Reported measurements

[measured] SnSe (film, orthorhombic, epitaxial film on mica): unit cell = a = 4.42 Å, b = 4.19 Å, c = 11.57 Å
[measured] TlFe3(SO4)2(OH)6 (dorallcharite, synthetic): unit cell = c = 17.554 Å
[measured] Al3(PO4)2(OH)3(H2O)5 (wavellite): unit cell = a = 9.62 Å, b = 17.36 Å, c = 6.99 Å
[measured] TmCo12B6 (R-3m, SrNi12B6 type, 298 K): unit cell = a = 9.435 Å, c = 7.417 Å